Laboratory data

Q: What elastic constant C12 has been measured for KI (cubic, 298 K)?
A: 4.3 GPa.

Q: What elastic constant C12 has been measured for (ZrO2)0.8212(Y2O3)0.1788 (cubic, 673 K)?
A: 106 GPa.

Q: What elastic constant C12 has been measured for In (300 K)?
A: 40 GPa.

Task: give the experimental result for NaF (Fm-3m, NaCl structure, adiabatic, 298 K).
Answer: elastic constant C12 24 GPa

Task: give the experimental result for ZrC (cubic, 298 K).
Answer: elastic constant C12 99 GPa

Task: give the experimental result for Bi (301 K).
Answer: elastic constant C12 25 GPa

Q: What elastic constant C12 has been measured for Fe (Im-3m, bcc, 298 K)?
A: 140 GPa.

Task: give the experimental result for GaAs (F-43m, cubic ZnS structure).
Answer: elastic constant C12 53 GPa

Q: What elastic constant C12 has been measured for CaCO3 (R-3c, calcite, 298 K)?
A: 55 GPa.

Q: What elastic constant C12 has been measured for Cu (adiabatic, 293 K)?
A: 124 GPa.

Q: What elastic constant C12 has been measured for ZnO (P63mc, wurtzite)?
A: 110 GPa.

Q: What elastic constant C12 has been measured for W (Im-3m, bcc, 298 K)?
A: 198 GPa.

Q: What elastic constant C12 has been measured for ZnS (P63mc, wurtzite, 298 K)?
A: 60 GPa.

Q: What elastic constant C12 has been measured for Ni (Fm-3m, fcc)?
A: 158 GPa.

Q: What elastic constant C12 has been measured for AlAs (F-43m, zinc blende, 300 K)?
A: 57 GPa.

Q: What elastic constant C12 has been measured for Hg5In2Te8 (F-43m, 77 K)?
A: 33 GPa.

Q: What elastic constant C12 has been measured for (ZrO2)0.8891(Y2O3)0.1109 (cubic, 673 K)?
A: 97 GPa.

Task: give the experimental result for VN (film, cubic, epitaxial single-crystal film on MgO(001)).
Answer: elastic constant C12 135 GPa

Task: give the experimental result for GaAs (adiabatic, 298 K).
Answer: elastic constant C12 54 GPa

Q: What elastic constant C12 has been measured for CdTe (F-43m, zincblende)?
A: 37 GPa.

Q: What elastic constant C12 has been measured for LiF?
A: 45 GPa.

Task: give the experimental result for SiO2 (coesite, 298 K).
Answer: elastic constant C12 82 GPa

Q: What elastic constant C12 has been measured for PbS (298 K)?
A: 29 GPa.

Q: What elastic constant C12 has been measured for Cu?
A: 125 GPa.

Task: give the experimental result for PbTe (200 K).
Answer: elastic constant C12 6.1 GPa

Q: What elastic constant C12 has been measured for W (adiabatic, 300 K)?
A: 204 GPa.

Task: give the experimental result for FeO (wüstite).
Answer: elastic constant C12 121 GPa

Q: What elastic constant C12 has been measured for TlCl?
A: 15 GPa.

Task: give the experimental result for InSb (cubic, adiabatic, 298 K).
Answer: elastic constant C12 37 GPa

Task: give the experimental result for GaP.
Answer: elastic constant C12 63 GPa

Q: What elastic constant C12 has been measured for TlBr (100 K)?
A: 16 GPa.

Q: What elastic constant C12 has been measured for CaCO3 (R-3c, calcite, 348 K)?
A: 54 GPa.